{"formula": "AlI3 (polycrystal, 298.15 K)", "source": "measured", "formation enthalpy [kJ/mol]": -302.9}
{"formula": "Rb2TaCl6 (298 K)", "source": "measured", "formation enthalpy [kJ/mol]": -1669}
{"formula": "MgBr2 (P-3m1, hexagonal, 298.15 K)", "source": "measured", "formation enthalpy [kJ/mol]": -524.26}
{"formula": "CoS2 (cubic)", "source": "measured", "formation enthalpy [kJ/mol]": -134}
{"formula": "LiCl(H2O) (tetragonal, 298 K)", "source": "measured", "formation enthalpy [kJ/mol]": -712.3}
{"formula": "ZrO2 (baddeleyite, 298 K)", "source": "measured", "formation enthalpy [kJ/mol]": -1100.6}
{"formula": "PbO", "source": "measured", "formation enthalpy [kJ/mol]": -218.2}
{"formula": "H3BO3 (sassolite, 298 K)", "source": "measured", "formation enthalpy [kJ/mol]": -1089}